Measured properties

## GaAs (p-type, vacuum-cleaved surface, with Al, 300 K)
Lab-measured results
Schottky barrier for holes: 0.5 eV

## CdTe ((100) face, as-deposited electroless contact, Br2-methanol etch, with Au)
Lab-measured results
Schottky barrier for holes: 0.5 eV

## Si (with Cr, 300 K)
Lab-measured results
Schottky barrier for holes: 0.5 eV

## Si (p-type, with Cr)
Lab-measured results
Schottky barrier for holes: 0.5 eV

## Si (p-type Si, not corrected for image force, with Yb, 77 K)
Lab-measured results
Schottky barrier for holes: 0.76 eV

## Si ((111) face, p-type Si, with Sb)
Lab-measured results
Schottky barrier for holes: 0.6 eV

## Si ((100) face, 1e+17 carriers per cm³, p-type; epitaxial NiSi2, inhomogeneous interface with about 10% facets, with NiSi2)
Lab-measured results
Schottky barrier for holes: 0.73 eV

## BN (with Au, 300 K)
Lab-measured results
Schottky barrier for holes: 3.1 eV

## Si ((111) face, p-type, with Mg)
Lab-measured results
Schottky barrier for holes: 0.56 eV

## Si ((100) face, p-type, polycrystalline contact, with Y)
Lab-measured results
Schottky barrier for holes: 0.68 eV

## Si (p-type, back-sputtered surface, with PtSi, 300 K)
Lab-measured results
Schottky barrier for holes: 0.2 eV

## Si (p-type, 1e14 cm-3 doping, evaporated metal, with Al)
Lab-measured results
Schottky barrier for holes: 0.81 eV

## Si (p-type, measured by cooling to 210 K, with Au)
Lab-measured results
Schottky barrier for holes: 0.34 eV

## GaSb (interface Fermi level relative to valence-band maximum, with Au)
Lab-measured results
Schottky barrier for holes: 0.07 eV

## Si ((100) face, 1e+17 carriers per cm³, p-type, epitaxial NiSi2, facet bars on ~10% of interface area, with NiSi2)
Lab-measured results
Schottky barrier for holes: 0.73 eV

## Si ((100) face, effective barrier, Al segregated at interface, Al implant dose 2e14 cm-2, with NiSi)
Lab-measured results
Schottky barrier for holes: 0.12 eV

## GaSb (with Au)
Lab-measured results
Schottky barrier for holes: 0.07 eV

## Si (with Ag, 300 K)
Lab-measured results
Schottky barrier for holes: 0.53 eV

## CuInSe2 (with Mo)
Lab-measured results
Schottky barrier for holes: 0.8 eV

## CuInSe2 (effective barrier height, with In)
Lab-measured results
Schottky barrier for holes: 0.62 eV

## GaAs ((100) face, p-type, with Mn)
Lab-measured results
Schottky barrier for holes: 0.56 eV

## Si ((111) face, p-type, with Ti)
Lab-measured results
Schottky barrier for holes: 0.61 eV

## AlSb (p-type, with Pt)
Lab-measured results
Schottky barrier for holes: 0.58 eV

## WSe2 (metal is OH- and F-terminated Ti2C MXene, transferred contact, with Ti2C)
Lab-measured results
Schottky barrier for holes: 0.23 eV

## Si ((100) face, silicide film annealed at 400-450 C, with ErSi2)
Lab-measured results
Schottky barrier for holes: 0.72 eV

## Si (p-type Si, infrared detector diode, with PtSi)
Lab-measured results
Schottky barrier for holes: 0.27 eV

## CuInSe2 (effective, ideality factor 1.04, with Al)
Lab-measured results
Schottky barrier for holes: 0.52 eV

## InP ((100) face, p-type, chemically etched surface, with Au, 300 K)
Lab-measured results
Schottky barrier for holes: 0.93 eV

## AlAs (with Au)
Lab-measured results
Schottky barrier for holes: 0.9 eV

## SiC (P63mc, 1.2e+16 carriers per cm³, 4H, p-type, with Ni, 300 K)
Lab-measured results
Schottky barrier for holes: 1.56 eV

## Si (p-type Si, with GdSi2)
Lab-measured results
Schottky barrier for holes: 0.71 eV

## GaAs (Fermi level above valence maximum at interface, from Schottky barrier data, with Au)
Lab-measured results
Schottky barrier for holes: 0.52 eV